{"formula": "K3PO4", "source": "experimental", "heat of fusion [kJ/mol]": 37}
{"formula": "TmBr3", "source": "experimental", "heat of fusion [kJ/mol]": 54}